CoTiSn (F-43m, C1_b half-Heusler) | measured | Curie temperature 135 K
TmNi4B (upper of two transitions) | measured | Curie temperature 4.6 K
LaFe11.06Co0.86Si1.08 (approximate) | measured | Curie temperature 276 K
NdNi4B | measured | Curie temperature 11.7 K
La0.667Sr0.333MnO3 (perovskite, approximate) | measured | Curie temperature 350 K
Fe90Zr10 (amorphous, melt-spun ribbon) | measured | Curie temperature 208 K
Fe4N (γ') | measured | Curie temperature 763 K
Co70B20P10 (amorphous) | measured | Curie temperature 453.01 K
HoPt2 | measured | Curie temperature 9 K
Tb3Fe28.0Cr1.0H4.2 (C2/m, powder) | measured | Curie temperature 554 K
GdCo12B6 (R-3m, SrNi12B6 type) | measured | Curie temperature 166 K
FeCr2S4 (Fd-3m, spinel) | measured | Curie temperature 180 K
La0.6Sr0.4Mn0.8Fe0.1Cr0.1O3 | measured | Curie temperature 212 K
La0.65Ca0.3Na0.05MnO3 (Pnma, polycrystal, orthorhombic perovskite) | measured | Curie temperature 295 K
DyAl2 | measured | Curie temperature 55.9 K
LaMnO3.1 (Pnma, orthorhombic) | measured | Curie temperature 150 K
Ni45Co5Mn31Al19 (polycrystal, melt-spun ribbon, L2_1 and 10M phases coexisting) | measured | Curie temperature 290 K
Nd0.5Sr0.5MnO3 (Pnma, orthorhombic perovskite, GdFeO3 type, ferromagnetic only down to 158 K) | measured | Curie temperature 255 K
Mn2NiGa (F-43m, inverse Heusler austenite) | measured | Curie temperature 588 K
Fe0.75Al0.2Si0.05 (Fm-3m, D03) | measured | Curie temperature 737 K
Fe2.56N (ε) | measured | Curie temperature 403 K
Ni3Mn (completely ordered) | measured | Curie temperature 730 K
MnBi (P63/mmc, NiAs type) | measured | Curie temperature 633 K
Gd0.9Y0.1Fe2 (approximate) | measured | Curie temperature 775 K
Ni60Co40 (fcc) | measured | Curie temperature 1033 K
Bi2NiMnO6 (film, double perovskite, approximate) | measured | Curie temperature 100 K
Fe3C (bulk, approximate) | measured | Curie temperature 483 K
LuFe2 (Fd-3m, C15) | measured | Curie temperature 610 K
Ho1.162Fe4B4 | measured | Curie temperature 6.5 K
Ho (antiferromagnetic above this, up to the Néel temperature) | measured | Curie temperature 19 K
Co2FeSi (Fm-3m, L2_1) | measured | Curie temperature 1100 K
Nd2Fe2Co15 (R-3m, Th2Zn17 type, Fe on 6c dumbbell sites) | measured | Curie temperature 1150 K